Measured properties

As measured, Si (interstitial diffusion, intrinsic Si, for Ti, 873 to 1423 K) is found to have a diffusion prefactor D0 of 0.12 cm²/s.
As measured, Cu (for H) is found to have a diffusion prefactor D0 of 0.0115 cm²/s.